It takes around 0.34 eV to lift an electron across the bandgap of OsSi. KOs₂O₆ is a metal, with no bandgap.